## FeO (NaCl structure)
Measured results
Curie-Weiss temperature: -570 K

## Np3As4 (I-43d, Th3P4 type)
Measured results
Curie-Weiss temperature: 83 K

## FeCl2(H2O)2 (along alpha axis (in ac plane, 32° from c))
Measured results
Curie-Weiss temperature: 12 K

## FeBr2
Measured results
Curie-Weiss temperature: 6 K

## NdP
Measured results
Curie-Weiss temperature: 11 K

## CuCr1.75Rh0.25Se4 (Fd-3m, spinel)
Measured results
Curie-Weiss temperature: 425 K

## LiVO1.9F0.1 (polycrystal, rhombohedral, low-temperature phase, fit below 400 K with constant term)
Measured results
Curie-Weiss temperature: -3.2 K

## YbMnO3 (hexagonal, rare-earth sublattice, Curie-Weiss fit below the Mn Néel temperature TN1)
Measured results
Curie-Weiss temperature: -8 K

## MnSeO3 (Pnma, orthorhombic, distorted perovskite type)
Measured results
Curie-Weiss temperature: -80 K

## MnPO4
Measured results
Curie-Weiss temperature: -53 K

## LaCo2P2
Measured results
Curie-Weiss temperature: 137 K

## Co0.15Ni0.85O1.90 (powder, O3, metastable, delithiated)
Measured results
Curie-Weiss temperature: 2 K

## Gd2ClC
Measured results
Curie-Weiss temperature: 66 K

## KMn0.66Ni0.34F3
Measured results
Curie-Weiss temperature: -150 K

## GdFe2Si2
Measured results
Curie-Weiss temperature: 3 K

## RbMnCl3 (doped with <1% Sm3+, 130 to 300 K)
Measured results
Curie-Weiss temperature: -135 K

## CsCuCl3 (fit above 420 K Jahn-Teller transition, along c)
Measured results
Curie-Weiss temperature: 50.8 K

## Cs3V2O2F7 (2H-perovskite derived, Curie-Weiss fit above the 16 K susceptibility maximum, data up to 120 K)
Measured results
Curie-Weiss temperature: -9 K

## Gd
Measured results
Curie-Weiss temperature: 317 K

## PrCo2Ge2 (I4/mmm)
Measured results
Curie-Weiss temperature: -9 K

## SrMnF5(H2O) (Curie-Weiss fit, high-temperature region)
Measured results
Curie-Weiss temperature: -134 K

## TbRhIn5 (along [100])
Measured results
Curie-Weiss temperature: -88 K

## CsMnI3 (Curie-Weiss fit above 190 K)
Measured results
Curie-Weiss temperature: -165 K

## HoOs2Si2
Measured results
Curie-Weiss temperature: 6.5 K

## Mn2P2O7 (polycrystal)
Measured results
Curie-Weiss temperature: -13 K

## TmPtSn (P-62m, Fe2P type)
Measured results
Curie-Weiss temperature: 22 K

## SmCr4Al8 (I4/mmm, ThMn12 type)
Measured results
Curie-Weiss temperature: -24 K

## NiS2 (Pa-3, pyrite type)
Measured results
Curie-Weiss temperature: -1500 K

## Tm (P63/mmc, hcp, along a)
Measured results
Curie-Weiss temperature: -17 K

## GdAuGa (Pnma, TiNiSi type)
Measured results
Curie-Weiss temperature: -8.5 K

## CsCrF4
Measured results
Curie-Weiss temperature: -104 K

## GdAlO3 (powder, Curie-Weiss fit below 370 K)
Measured results
Curie-Weiss temperature: -4 K